formula, source, density [g/cm³]
Cu (hard drawn), measured, 8.9
ZrSiO4 (zircon), measured, 4.68
"Ba7.77Al15.16Si31.07 (polycrystal, clathrate, 298 K)", measured, 3.2
Pb(Lu0.5Nb0.5)O3 (perovskite-type), measured, 9.143
Na4Ge9O20 (calculated from lattice constants), measured, 4.268
MgO (given as specific gravity), measured, 3.57
Cu (293 K), measured, 8.94
"Na2Zr(PO4)(CO3)(OH)(H2O)2 (C2/m, voggite, calculated from X-ray cell)", measured, 2.704
LiGaS2 (calculated X-ray density), measured, 2.94
"Ce15B8N25 (rhombohedral, calculated from X-ray cell)", measured, 6.56
"NaLiAl2(Al2Si2O10)(OH)2 (ephesite, printed as specific gravity)", measured, 2.9
"Na2Si4O8(OH)2(H2O)4 (P21/c, makatite, measured specific gravity)", measured, 2.072
(NH4)2RhCl5(H2O) (Pnma), measured, 2.33
"Al2SiO5 (P-1, kyanite, 293 K)", measured, 3.67
YAlO3 (orthorhombic perovskite), measured, 5.35
"SbTa0.95Nb0.05O4 (Pna21, stibiotantalite)", measured, 7.345
"BaF2 (Fm-3m, fluorite, theoretical (X-ray) density)", measured, 4.88
N4Se4 (monoclinic), measured, 4.2
"NaKMnSi4O10 (P-1, manaksite, measured specific gravity)", measured, 2.73
"Cu3YTe3 (P-3, trigonal, directly measured, not X-ray)", measured, 6.4
"ZnCO3 (R-3c, smithsonite, specific gravity)", measured, 4.4
"Cu6.861In2.691Sb (orthorhombic, X-ray density)", measured, 8.74
"Cu2SiS3 (tetragonal, X-ray density from lattice parameters)", measured, 3.89
"AsS (realgar, specific gravity of mineral)", measured, 3.59